Measured properties

| formula | heat of adsorption [eV], experimental |
|---|---|
| CO2 (solid, desorption energy E/k per H2 molecule, solid condensed-gas substrate, for H2) | 0.069 |
| MgO ((100) face, for CO) | 0.14 |